Measured properties

Experiment gives Ba2MnSe3 (Ba2MnS3 type, orthorhombic, 298 K) a unit cell of a = 9.135 Å, b = 4.471 Å, c = 17.736 Å.

Experiment gives NH4Br (Fm-3m, β, rock salt, near transition point, 137.8 C) a unit cell of a = 6.9 Å.

Experiment gives Tl3SbS4 (triclinic, synthetic) a unit cell of a = 6.285 Å, b = 6.364 Å, c = 11.647 Å.

Experiments find that ThSi2 (I41/amd, α, ThSi2 type) has a unit cell of a = 4.135 Å, c = 14.375 Å.

Experiments find that Ca3Fe2O6(CaSO3)(H2O)12 (R-3c, AFm, rhombohedral) has a unit cell of a = 5.903 Å.

Experiments find that Mn3Si (Im-3m, cubic, statistical distribution of atoms, bcc subcell) has a unit cell of a = 2.85 Å.

Experiments find that La2SiWO8 has a unit cell of a = 5.15 Å, b = 11.9 Å, c = 5.15 Å.

Experiments find that KCaAl3Si3O12(H2O)5 (willhendersonite, triclinic cell, Mayen sample) has a unit cell of b = 9.216 Å.

Experiments find that LaSb (Fm-3m, NaCl type, 298 K) has a unit cell of a = 6.499 Å.

Experiments find that La2Ni2Mg (P4/mbm, Mo2FeB2 type) has a unit cell of a = 7.645 Å.

Experiments find that Y1.5La0.5PbSi2S8 (trigonal) has a unit cell of a = 8.895 Å, c = 26.203 Å.

Experiment gives Cu3Bi(SeO3)2O2Cl (francisite) a unit cell of a = 6.354 Å, b = 9.63 Å, c = 7.22 Å.